Experimental results

- InSb: ionisation energy (experimental) 4.9 eV
- LiI (photoemission threshold): ionisation energy (experimental) 7.3 eV
- Ge (sum of gap and electron affinity): ionisation energy (experimental) 4.9 eV
- Cu3BiS3 (film): ionisation energy (experimental) 5.18 eV